Experiment gives Bi0.5Pb0.5Dy0.1Fe0.4Ti0.5O3 (ceramic, tetragonal perovskite, at 10 kHz, 298 K) a static permittivity of 195.87. Experiments find that BaTiO3 (ceramic, 0.5 wt% Er additive, at 1 kHz, 300 K) has a static permittivity of 1066. Experiment gives Zn1.7Ti0.117Zr0.583Fe0.6O4 (β) a static permittivity of 33. Experiments find that (Pb0.93La0.07)(Zr0.82Ti0.18)O3 (manganese doped) has a static permittivity of 2128. Experiment gives BeO (ceramic, density 2.85 g/cm3) a static permittivity of 6.73. Experiment gives NiNb2O6 (at 5 to 500 kHz, along b, 298 K) a static permittivity of 23.8. Experiment gives Ba0.95Bi0.025Na0.025TiO3 (ceramic, at 1 kHz, 298 K) a static permittivity of 2211. Experiment gives Te (in the basal plane, 298 K) a static permittivity of 33. Experiment gives SiO2 (amorphous, film, approximate, interconnect dielectric) a static permittivity of 4.2. Experiment gives Bi0.95Sm0.05NbO4 (ceramic, at 7.2 GHz) a static permittivity of 44.4. Experiments find that AlP (300 K) has a static permittivity of 9.8. Experiments find that H2O (polycrystal, ice, from Curie-Weiss fit to data, 233 K) has a static permittivity of 115.